Values from experiment

| composition | electronic permittivity, measured |
|---|---|
| GaP0.625As0.375 (300 K) | 9.6 |